Experimental results

By experiment, one obtains for BaMnF6 (powder, hexagonal) a unit cell of a = 7.35 Å, c = 7.09 Å.